Experimental results

- RbO2 (298.15 K): standard entropy (measured) 130 J/(mol K)
- Se (metallic, 298 K): standard entropy (measured) 42 J/(mol K)
- Fe3C (cementite, 298 K): standard entropy (measured) 108 J/(mol K)
- CaO (298.15 K): standard entropy (measured) 39 J/(mol K)
- MgSO4(H2O)1 (monoclinic, 298 K): standard entropy (measured) 126 J/(mol K)
- FeO (298 K): standard entropy (measured) 61 J/(mol K)
- SrCl2(H2O)1: standard entropy (measured) 172 J/(mol K)
- Ca3Al2Si3O12 (Ia-3d, grossular, assessed for consistency with phase equilibria, 298 K): standard entropy (measured) 255 J/(mol K)
- Li2SiO3 (298.15 K): standard entropy (measured) 80 J/(mol K)
- NH4H2PO4 (I-42d, H2_2 tetragonal, 298 K): standard entropy (measured) 152 J/(mol K)
- MgSO4 (298 K): standard entropy (measured) 92 J/(mol K)
- As (gray, 298 K): standard entropy (measured) 35 J/(mol K)
- FeS (iron-rich pyrrhotite, α, 298 K): standard entropy (measured) 60 J/(mol K)
- NbCr2 (cubic, 298 K): standard entropy (measured) 84 J/(mol K)
- Ca3P2 (298 K): standard entropy (measured) 124 J/(mol K)
- RuO4 (298 K): standard entropy (measured) 146 J/(mol K)
- CdCl2 (R-3m, C19, 298 K): standard entropy (measured) 115 J/(mol K)
- AgCl (cerargyrite, 298 K): standard entropy (measured) 96 J/(mol K)
- UB2 (298 K): standard entropy (measured) 55 J/(mol K)
- PbTiO3 (macedonite, 298.15 K): standard entropy (measured) 112 J/(mol K)
- FeSi (298 K): standard entropy (measured) 45 J/(mol K)
- Fe2Si2O6 (Pbca, ferrosilite, 298 K): standard entropy (measured) 189 J/(mol K)
- CuO (298 K): standard entropy (measured) 44 J/(mol K)
- NiTi (298 K): standard entropy (measured) 53 J/(mol K)